Measured properties

- CuGdPbS3 (calculated from lattice parameters): density (experimental) 6.65 g/cm³
- Ba3Al3P5 (rhombohedral, 200 K): density (experimental) 3.624 g/cm³